Reported measurements

Researchers measured Ni (self-diffusion, for Ni) and found that its diffusion prefactor D0 is 1.27 cm²/s.
Researchers measured Al (interdiffusion, up to solubility limit, for Li, 690 to 870 K) and found that its diffusion prefactor D0 is 4.5 cm²/s.
Researchers measured Ti0.82Cr0.18 (for Cr, 1173 to 1473 K) and found that its diffusion prefactor D0 is 0.09 cm²/s.
Researchers measured Si (for O, 773 to 1573 K) and found that its diffusion prefactor D0 is 0.21 cm²/s.
Researchers measured U (γ, for Cr) and found that its diffusion prefactor D0 is 0.002 cm²/s.
Researchers measured Al (polycrystal, for Zn, 714 to 894 K) and found that its diffusion prefactor D0 is 0.16 cm²/s.
When Al0.9787Zn0.0213 (polycrystal, for Zn, 673 to 837 K) is measured, the diffusion prefactor D0 is 0.31 cm²/s.
When Sn (I41/amd, white tin, for Cu, along a) is measured, the diffusion prefactor D0 is 0.0024 cm²/s.
Researchers measured Pb2SiO4 (just below melting point, for Pb) and found that its diffusion prefactor D0 is 8.2 cm²/s.
When CsI (for Cs, 523 to 773 K) is measured, the diffusion prefactor D0 is 225 cm²/s.
When Cu (Fm-3m, fcc, for D) is measured, the diffusion prefactor D0 is 0.0062 cm²/s.
Researchers measured ZnFe2O4 (for Fe) and found that its diffusion prefactor D0 is 850 cm²/s.
When GaAs (2 atm excess As pressure, for Ge) is measured, the diffusion prefactor D0 is 1e-06 cm²/s.
Researchers measured Li2Si2O5 (amorphous, glass, 33 mol% Li2O, for Li, 563 to 723 K) and found that its diffusion prefactor D0 is 0.0235 cm²/s.
Researchers measured Zn (dilute, for Ga, along c, 611 to 688 K) and found that its diffusion prefactor D0 is 0.016 cm²/s.
When Fe (γ, approximate value, for C) is measured, the diffusion prefactor D0 is 0.2 cm²/s.
When Fe (for N) is measured, the diffusion prefactor D0 is 0.005 cm²/s.
When CoTi (interdiffusion, 46-50 at% Ti, for Co-Ti, 1173 to 1413 K) is measured, the diffusion prefactor D0 is 0.00044 cm²/s.
When Si (intrinsic, positive vacancy term, for Si) is measured, the diffusion prefactor D0 is 1180 cm²/s.
When Ti (interdiffusion, from smoothed plot against composition, for Nb, 1273 to 1863 K) is measured, the diffusion prefactor D0 is 0.0038 cm²/s.
When Cu0.948Zn0.052 (α-brass, for Cu, 1043 to 1193 K) is measured, the diffusion prefactor D0 is 0.086 cm²/s.
When PbS (for Cu, 673 to 1173 K) is measured, the diffusion prefactor D0 is 0.0005 cm²/s.
Researchers measured Cr0.0913Fe0.9087 (polycrystal, α, ferromagnetic, for Fe, 848 to 999 K) and found that its diffusion prefactor D0 is 9.27 cm²/s.
When Si (intrinsic diffusion, for In) is measured, the diffusion prefactor D0 is 1.2 cm²/s.
When Ni (fcc, dilute limit, highest of three temperature ranges, for H) is measured, the diffusion prefactor D0 is 0.0069 cm²/s.
Researchers measured Pu (ε, for Pu, 800 to 900 K) and found that its diffusion prefactor D0 is 0.027 cm²/s.
When Si (interstitial-limited, interstitial-substitutional mechanism, for Au, 1073 to 1473 K) is measured, the diffusion prefactor D0 is 0.011 cm²/s.
Researchers measured Ag (for Ag, 903 to 1283 K) and found that its diffusion prefactor D0 is 0.49 cm²/s.
When PbSe (for Se, 923 to 1123 K) is measured, the diffusion prefactor D0 is 2.1e-05 cm²/s.
Researchers measured Fe (Fm-3m, γ, for H) and found that its diffusion prefactor D0 is 0.0081 cm²/s.
When ZnTe (self-diffusion, Zn pressure 0.10 atm, for Zn, 1033 to 1133 K) is measured, the diffusion prefactor D0 is 2.34 cm²/s.
When Si (neutral-defect contribution to intrinsic diffusivity, for As) is measured, the diffusion prefactor D0 is 0.066 cm²/s.